Values from experiment

formula	melting point (lab-measured) [K]
Ge	1211.5
H2S2O7	308
AlP (F-43m, sphalerite, approximate, under equilibrium phosphorus vapor pressure)	2820
NaOH (I)	592.3
CuGaSe2	1340
Ca2ZnSi2O7	1700
K4Th(MoO4)4 (incongruent)	978
SrTiO3	2313
NaHSO4	459.15
Mn1.08Bi (Pmma, β (high-temperature phase), incongruent, peritectic)	719
Sb2O3	929.15
SnI2	593.15
BeO (solid-2)	2820
AgI	829
SnS2 (congruent, under about 40 atm vapour pressure)	1143
Kr (Fm-3m, fcc)	115.78